Laboratory data

Q: What core-level binding energy has been measured for Lu2O3 (4f, ionization energy from vacuum level, for Lu)?
A: 16 eV.

Task: give the experimental result for Cs (5p1/2, for Cs).
Answer: core-level binding energy 14 eV

Task: give the experimental result for Nb2O5 (Nb 3d5/2, for Nb).
Answer: core-level binding energy 207.1 eV

Q: What core-level binding energy has been measured for FeS (film, 2p3/2, component in mixed corrosion film on steel, for S)?
A: 161.84 eV.

Task: give the experimental result for ReO3 (O 1s, average of database entries, for O).
Answer: core-level binding energy 531.9 eV

Task: give the experimental result for Ni70Au30 (4d5/2, for Au).
Answer: core-level binding energy 334.7 eV

Task: give the experimental result for SrF2 (powder, 3d3/2; doped with 5 mol% Ce and 5 mol% Eu, nanocrystalline; C 1s at 284.8 eV, for Sr).
Answer: core-level binding energy 135.3 eV

Task: give the experimental result for FeO (2p, for Fe).
Answer: core-level binding energy 709.5 eV

Task: give the experimental result for Zr (3d5/2, metal beneath native oxide, for Zr, 298 K).
Answer: core-level binding energy 179.1 eV

Task: give the experimental result for GeO2 (O 2s, for O).
Answer: core-level binding energy 23.8 eV

Q: What core-level binding energy has been measured for LiF (Li 1s, for Li)?
A: 56.4 eV.

Q: What core-level binding energy has been measured for As40Se45Sb15 (amorphous, film, Se 3d, as-prepared film, for Se)?
A: 54.24 eV.